| compound | density [g/cm³], experimental |
|---|---|
| K3Na(UO2)(CO3)3(H2O) (P-62c, grimselite) | 3.3 |
| K6Nd4(SO4)9(H2O)8 (C2/c, monoclinic, 298 K) | 3.12 |
| PbMn3O7(H2O) (cesarolite) | 5.29 |
| Fe0.170Mg0.830SO4(H2O)7 (rhombic, 293 K) | 1.711 |
| MnBr2 (298 K) | 4.385 |
| Ca3Al2Si3O12 (grossular) | 3.59 |
| Na2GeS3 (monoclinic) | 2.51 |
| H2O (R-3c, ice IV, metastable at atmospheric pressure, 110 K) | 1.27 |